Laboratory data

[measured] LiYb(SO4)2 (β, 298 K): unit cell = a = 12.588 Å, b = 9.063 Å, c = 9.13 Å
[measured] Ti3Sn (P63/mmc, DO19): unit cell = a = 5.93 Å, c = 4.77 Å
[measured] Ca (293 K): unit cell = a = 5.582 Å
[measured] LiZnP (F-43m, MgAgAs type): unit cell = a = 5.755 Å
[measured] Cd4SiSe6 (α, monoclinic): unit cell = b = 7.359 Å
[measured] F (β): unit cell = a = 6.67 Å
[measured] Bi10.1Co15.9O40 (I23, powder, gamma-Bi2O3 type (bcc), oxygen content nominal, 40-delta with delta undetermined): unit cell = a = 10.138 Å
[measured] Na0.85Ba0.15Ni0.075Nb0.925O3 (ceramic, orthorhombic perovskite, Amm2, nominal composition, 298 K): unit cell = a = 3.953 Å, b = 5.579 Å, c = 5.582 Å
[measured] LaBO3: unit cell = a = 5.096 Å, b = 8.251 Å, c = 5.873 Å
[measured] La9.33Mg0.5Si5.5Mg0.5O26 (P63, powder, apatite): unit cell = a = 9.709 Å, c = 7.161 Å
[measured] AlPO4 (P3121, α-quartz structure, 173 K): unit cell = a = 4.927 Å, c = 10.918 Å
[measured] EuB6: unit cell = a = 4.17 Å
[measured] ZnSO4(H2O)7 (goslarite, epsomite type): unit cell = a = 11.779 Å, b = 12.05 Å, c = 6.822 Å
[measured] La(OH)2I(H2O): unit cell = a = 19.691 Å, b = 4.136 Å, c = 6.286 Å
[measured] Mg2Ni (P6222, Mg2Ni type): unit cell = a = 5.207 Å, c = 13.254 Å
[measured] HoH3 (P63/mmc, hexagonal, 298 K): unit cell = a = 3.642 Å, c = 6.56 Å
[measured] NbAl3 (I4/mmm, D0_22, face-centred tetragonal cell): unit cell = a = 5.43 Å, c = 8.58 Å
[measured] Ge2Sb2Te5 (powder, metastable cubic): unit cell = a = 6.025 Å
[measured] Ba7In8Sb8 (hexagonal, 120 K): unit cell = a = 4.827 Å, c = 18.421 Å
[measured] YAl3(BO3)4 (R32): unit cell = a = 9.293 Å, c = 7.245 Å
[measured] Ag1.55Cu0.45S (cubic (I), 573 K): unit cell = a = 6.11 Å
[measured] La1.9Sr0.1CuO4 (oxygen-deficient): unit cell = a = 5.365 Å, b = 5.353 Å, c = 13.211 Å
[measured] P (black, orthorhombic): unit cell = a = 3.314 Å, b = 10.478 Å, c = 4.376 Å
[measured] Mn1.5V1.5O4 (Fd-3m, spinel): unit cell = a = 8.554 Å
[measured] Cd2Te2O7 (triclinic): unit cell = a = 7.433 Å, b = 8.335 Å, c = 9.99 Å
[measured] PrFeO3: unit cell = a = 5.495 Å, b = 5.578 Å, c = 7.81 Å
[measured] Si2ON2 (orthorhombic): unit cell = a = 8.84 Å, b = 5.48 Å
[measured] HoBa2Cu3O7 (orthorhombic 123): unit cell = a = 3.841 Å
[measured] GeP3 (R-3m, SnP3 type, high-pressure phase, hexagonal axes): unit cell = a = 6.989 Å, c = 9.986 Å
[measured] Fe6Sc29 (Pm-3): unit cell = a = 14.361 Å
[measured] CdSnSBr2 (orthorhombic): unit cell = a = 4.064 Å, b = 13.746 Å, c = 9.621 Å
[measured] As5.5Pb28S46Sb6.5 (geocronite, jordanite type): unit cell = a = 8.963 Å, b = 31.93 Å, c = 8.5 Å